Laboratory data

According to lab measurements, Rh (polycrystal, Richardson constant A = 33 A/cm2K2 class fit) has a work function of 4.8 eV.
According to lab measurements, Pt (clean surface) has a work function of 5.2 eV.
According to lab measurements, In2O3 (Sn-doped (ITO)) has a work function of 4.5 eV.
According to lab measurements, CeB6 (effective Richardson value with fitted prefactor A) has a work function of 2.59 eV.